compound, source, monoclinic angle β [°]
"K0.475Na0.475Li0.05Nb0.95Bi0.05O3 (ceramic, perovskite, monoclinic cell)", lab-measured, 90
Cu2Pb2(SeO4)(SeO3)(OH)4 (schmiederite), lab-measured, 102
NaSi (mC32), lab-measured, 119
BaSb3O5(OH), lab-measured, 101